Experimental results

CaAs3 (P-1, CaP3 type, X-ray density) | measured | density 4.78 g/cm³
MgSeO3(H2O)6 | measured | density 2.09 g/cm³
Na2CdSn2Se6 (orthorhombic, calculated from X-ray cell) | measured | density 4.427 g/cm³
Nd7O6(BO3)(PO4)2 (monoclinic, calculated from X-ray cell) | measured | density 6.14 g/cm³
SnI4 (cubic) | measured | density 4.5 g/cm³
Cr4(P2O7)3 | measured | density 3.2 g/cm³
Pt0.9675Ni0.0325 | measured | density 21.1 g/cm³
Fe2Ti3O9 (arizonite) | measured | density 4.25 g/cm³
Pd77.5Cu6Si16.5 (amorphous, as-solidified melt-spun ribbon) | measured | density 10.46 g/cm³
Rb2.16Ti4(OH)1.84O2.16(SiO4)3(H2O)6 (P-43m, pharmacosiderite type, X-ray density, Rb-exchanged ivanyukite) | measured | density 2.805 g/cm³
Mg4Si6O15(OH)2(H2O)6 (sepiolite) | measured | density 2.26 g/cm³
CoAs2 (monoclinic, 298 K) | measured | density 7.2 g/cm³
NbSb2 (monoclinic) | measured | density 8.22 g/cm³
FeV2O4 (Fd-3m, spinel) | measured | density 4.86 g/cm³
Ni2Fe(CN)6 | measured | density 1.892 g/cm³
PbGa2S4 (orthorhombic, calculated from X-ray cell) | measured | density 4.92 g/cm³